## Ba2Cr4GeSe10 (triclinic)
Measured results
band gap: 0.64 eV

## FeVO4 (phase I)
Measured results
band gap: 2.1 eV

## ZnS (F-43m, zinc-blende, direct, optical absorption, 298 K)
Measured results
band gap: 3.64 eV

## AlP (0 K value from Varshni fit to temperature dependence, 0 K)
Measured results
band gap: 2.52 eV

## CaTa2O6
Measured results
band gap: 4.0 eV

## TiO2 (P42/mnm, rutile, crystalline counterpart of passive film)
Measured results
band gap: 3.05 eV

## Si (open-framework Si24, quasidirect)
Measured results
band gap: 1.3 eV

## LiGaTe2 (I-42d, chalcopyrite)
Measured results
band gap: 2.31 eV

## ZnSe0.9Te0.1 (polycrystal, approximate value, diffuse reflection and transmission)
Measured results
band gap: 2.4 eV

## Fe2O3 (R-3c, film, hematite, anodized and annealed film)
Measured results
band gap: 2.2 eV

## CdTe (intrinsic, 300 K)
Measured results
band gap: 1.5 eV

## GaP (F-43m, zincblende, indirect)
Measured results
band gap: 2.35 eV